Values from experiment

formula, source, electron mobility [cm²/(V s)]
InP (300 K), experimental, 6060